{"formula": "Ni57.4P3.3Sn39.2 (P63/mmc, Ni3Sn2 HT, InNi2 type, composition from microprobe)", "source": "measured", "unit cell": "a = 4.05 Å, c = 5.15 Å"}